Reported measurements

Researchers measured C60 (fcc 3D polymer, monomer compressed at 15 GPa, 550 C; pseudo-cubic cell, true symmetry possibly R-3) and found that its density is 2.82 g/cm³.